Table 3. Band gap of some solids
Material	E_g (eV)
niobium(V) bromide (NbBr5)	2.0
mercuric bromide	3.6
nickel dibromide (NiBr2)	3.5
magnesium bromide (MgBr2)	8.2